TiC0.98 (298 K) was studied experimentally, and its density equals 4.9 g/cm³. HfSnS3 (orthorhombic, calculated from X-ray cell) was studied experimentally, and its density equals 5.6 g/cm³. GaP was studied experimentally, and its density equals 4.1 g/cm³. As measured, Fe (filler, printed as specific gravity) is found to have a density of 7.9 g/cm³.